Experimental results

Q: What density has been measured for Al2O3 (R-3c, corundum, average specific gravity)?
A: 4.02 g/cm³.

Task: give the experimental result for NaSb(OH)6 (mopungite, tetragonal).
Answer: density 3.22 g/cm³